Reported measurements

| composition | Pockels coefficient [pm/V], lab-measured |
|---|---|
| SiO2 (at 633 nm, α, quartz, r11, unclamped) | -0.445 |
| Sr0.75Ba0.25Nb2O6 (at 633 nm, tetragonal 4mm, r13, unclamped) | 67 |
| KH2PO4 (at 656 nm, -42m, r41, unclamped) | 8.6 |
| KH2PO4 (r63, clamped, sign not determined) | 8.15 |